Experimental results

UBiTe (P4/nmm, ZrSiS type) by measurement -> magnetic order ferromagnetic
LuVO3 (orthorhombic) by measurement -> magnetic order antiferromagnetic
Mn5Si3 by measurement -> magnetic order antiferromagnetic
Dy2O2S (hexagonal) by measurement -> magnetic order antiferromagnetic